Laboratory data

## Cr7S8 (for Cr, 475 to 575 K)
Lab-measured results
effective paramagnetic moment: 5.17 μB

## Co0.995Ni0.005Sb3 (polycrystal, per Ni, undoped CoSb3 susceptibility subtracted, for Ni)
Lab-measured results
effective paramagnetic moment: 1.843 μB

## HoAl2 (for Ho)
Lab-measured results
effective paramagnetic moment: 10.7 μB

## Ni0.6176Cu0.3261Si0.0563 (fcc, modified Curie-Weiss fit with Pauli term, for Ni)
Lab-measured results
effective paramagnetic moment: 0.921 μB

## CePt2Ge2 (for Ce)
Lab-measured results
effective paramagnetic moment: 2.5 μB

## MnSO4(H2O)5 (triclinic, approximate, for Mn, 78.8 to 293.2 K)
Lab-measured results
effective paramagnetic moment: 5.9 μB

## NdRu4As12 (Im-3, filled skutterudite, Curie-Weiss fit below 10 K, for Nd)
Lab-measured results
effective paramagnetic moment: 2.21 μB

## Tm2O3 (body-centered cubic, for Tm)
Lab-measured results
effective paramagnetic moment: 7.28 μB

## (NH4)2V(H2O)6(SO4)2 (for V, 90 K)
Lab-measured results
effective paramagnetic moment: 3.72 μB

## Mn0.0103Cu0.9897 (slow-cooled solid solution, for Mn)
Lab-measured results
effective paramagnetic moment: 5.16 μB

## CuRh2O4 (tetragonally distorted spinel, for Cu, 40 to 800 K)
Lab-measured results
effective paramagnetic moment: 1.87 μB

## Sm2S3 (α, for Sm)
Lab-measured results
effective paramagnetic moment: 1.65 μB

## Mn3B2O6 (Pnnm, orthorhombic, for Mn)
Lab-measured results
effective paramagnetic moment: 6.18 μB

## Ga0.96Fe0.04As (F-43m, film, zincblende, Curie-Weiss fit above 40 K, grown by MBE at 260 °C, for Fe)
Lab-measured results
effective paramagnetic moment: 5.9 μB

## MoCl4 (β, for Mo)
Lab-measured results
effective paramagnetic moment: 2.42 μB

## GdCo4B (free-ion rare-earth contribution subtracted, for Co)
Lab-measured results
effective paramagnetic moment: 2.31 μB